Experimental results

- Mn2SiO4 (isotropic average, 500 K): shear modulus (experimental) 52 GPa
- ZnS (cubic): shear modulus (experimental) 32 GPa